According to lab measurements, ZrSi2 (298.15 K) has a heat capacity of 65 J/(mol K).